When Ir2Sr (Fd-3m, C15) is measured, the unit cell is a = 7.7 Å.
When ThIrAl (P-62m, Fe2P type, along a) is measured, the unit cell is a = 7.176 Å.
Researchers measured RuSb2 (loellingite, 298 K) and found that its unit cell is c = 3.179 Å.
When ScPO4(H2O)2 (kolbeckite) is measured, the unit cell is a = 5.418 Å, b = 10.25 Å, c = 8.893 Å.
When K6Sn4(SO4)6Cl2 (P63, apatite) is measured, the unit cell is c = 7.54 Å.
When Pb4Sb6S13 (robinsonite, monoclinic) is measured, the unit cell is c = 24.466 Å.
Researchers measured KAlSi3O8 (sanidine, 298 K) and found that its unit cell is a = 8.6 Å, b = 13.03 Å, c = 7.18 Å.
When H4Ge4S10 (triclinic, 173 K) is measured, the unit cell is a = 8.621 Å, b = 9.899 Å, c = 10.009 Å.
Researchers measured U2N2S (P-3m1, hexagonal La2O3 type) and found that its unit cell is a = 3.828 Å.
Researchers measured Ba2Zn3P10O30 and found that its unit cell is a = 21.738 Å, b = 5.356 Å, c = 10.748 Å.
When BPO4 (I-4, powder, low-cristobalite type, 298 K) is measured, the unit cell is a = 4.345 Å, c = 6.641 Å.
Researchers measured AgO (298 K) and found that its unit cell is a = 5.852 Å, b = 3.478 Å, c = 5.495 Å.
Researchers measured KLaP4O12 (α) and found that its unit cell is a = 7.35 Å, b = 8.53 Å, c = 8.09 Å.
When (PbS)1.14(TaS2)2 (powder, misfit layer, monoclinic, PbS sublattice of incommensurate structure, 298 K) is measured, the unit cell is b = 5.794 Å.
Researchers measured Ni2B (tetragonal) and found that its unit cell is a = 4.99 Å, c = 4.245 Å.
When NiP3 (NiP3 type) is measured, the unit cell is a = 7.822 Å.
When Rb3C60 (powder, fcc) is measured, the unit cell is a = 14.42 Å.
When ErCo3B2 (P6/mmm, 298 K) is measured, the unit cell is a = 5.005 Å.
When Rh2Mn1.12Sb0.88 (tetragonally distorted L2_1 Heusler) is measured, the unit cell is a = 5.85 Å.
When CrB (orthorhombic) is measured, the unit cell is c = 2.932 Å.
When Na2Ca(SO4)2 (glauberite) is measured, the unit cell is a = 10.1 Å, b = 8.28 Å, c = 8.51 Å.
Researchers measured Mg3Al2Si3O12 (Ia-3d, garnet, 298 K) and found that its unit cell is a = 11.459 Å.
Researchers measured K7.2Gd3.6(SO4)9 (powder, monoclinic, unique axis c) and found that its unit cell is a = 13.39 Å, b = 18.18 Å, c = 13.347 Å.
When GaLi(PO3)4 (Pbna setting) is measured, the unit cell is a = 8.244 Å, b = 9.044 Å, c = 12.54 Å.
When ZnS (P63mc, wurtzite, from (10-10) surface unit mesh) is measured, the unit cell is a = 3.811 Å, c = 6.234 Å.
When NiFe2O4 (Fd-3m, trevorite, spinel, 298 K) is measured, the unit cell is a = 8.339 Å.
When UTc3C0.55 (face-centred cubic, lower carbon limit of phase) is measured, the unit cell is a = 4.132 Å.
When UO3 (I41/amd, Mallinckrodt UO3, pseudotetragonal, cell with gamma 90.57 deg) is measured, the unit cell is a = 6.9 Å, b = 6.9 Å, c = 19.92 Å.
Researchers measured UGaRu (P-62m, Fe2P type) and found that its unit cell is a = 7.076 Å.
Researchers measured PuRu2 (Fd-3m, C15 Cu2Mg type) and found that its unit cell is a = 7.474 Å.
Researchers measured K2Mg2(SO4)3 (P213, langbeinite) and found that its unit cell is a = 9.92 Å.
When Li7PN4 (P-43n) is measured, the unit cell is a = 9.365 Å.